compound & method & unit cell \\
\hline
AsS (realgar) & experiment & a = 9.324 Å, b = 13.534 Å, c = 6.585 Å \\
ThC (Fm-3m, NaCl type) & experiment & a = 5.34 Å \\